Experimental results

Measurements on SiC (polycrystal, CVD, lower value, 298 K) yield a Young's modulus of 415 GPa. By experiment, one obtains for Al2O3 (ceramic, Lucalox, 0.7% porosity, 50 um grains) a Young's modulus of 392 GPa. By experiment, one obtains for Be (wire filament) a Young's modulus of 310 GPa. Measurements on ZnO (ceramic, 1.8% porosity, 298 K) yield a Young's modulus of 116 GPa.